Values from experiment

formula, source, hole mobility [cm²/(V s)]
"ZnSnP2 (chalcopyrite, p-type, highly ordered, melt cooled at 5 C/h, Hall)", experimental, 68
"Ge (Fd-3m, diamond, lattice mobility, high purity, 300 K)", experimental, 1800
"Cu2O (film, epitaxial (110) film on MgO, 170 K)", experimental, 363
"Zr0.5Hf0.5CoSb0.8Sn0.2 (polycrystal, 1.6e+21 carriers per cm³, half-Heusler, p-type, ball-milled and hot-pressed, 100-200 nm grains, 298 K)", experimental, 3.86
"PbI2 (hexagonal, 300 K)", experimental, 2
"GaAs (film, 2.4e+18 carriers per cm³, p-type, MLE grown at 500 C, 257.3 and 514.5 nm laser irradiation, Hall)", experimental, 110
"InP (p-type, majority carriers, 298 K)", experimental, 150
"In0.04Ga0.96N (film, 1.2e+18 carriers per cm³, p-type, Mg-doped 3e19 cm-3, 298 K)", experimental, 2.1
"AlSb (F-43m, 3e+16 carriers per cm³, zincblende, p-type, 77 K)", experimental, 2035
"CdSe (F-43m, zincblende)", experimental, 15
"Sb2Te3 (tetradymite, 298 K)", experimental, 360
Mg2Si (298 K), experimental, 60